Laboratory data

formula, source, vacancy formation energy [kcal/mol]
"Na (enthalpy, from data near the melting point, for Na)", measured, 8.2
Pb, measured, 11.5